Measured properties

Measurements on C (amorphous, film, diamond-like amorphous carbon, pulsed laser-arc, deposited at 80 C, 60% sp3) yield an optical gap of 1.4 eV.
Measurements on ZnS (film, 3% Ag-doped, SILAR-grown) yield an optical gap of 3.8 eV.
Measurements on NiO yield an optical gap of 3.5 eV.
By experiment, one obtains for TiO2 (I41/amd, film, anatase, sol-gel, calcined 550 C for 3 h, diffuse reflectance) an optical gap of 3.4 eV.
Measurements on ZnO (film, spray-deposited, undoped) yield an optical gap of 3.1 eV.
By experiment, one obtains for WO3 (film, approximate) an optical gap of 3.0 eV.
By experiment, one obtains for GaAs (direct, from linear extrapolation of squared absorption plot, optical absorption edge) an optical gap of 1.4 eV.
By experiment, one obtains for CdS (film, direct, co-sputtered, optical absorption) an optical gap of 2.4 eV.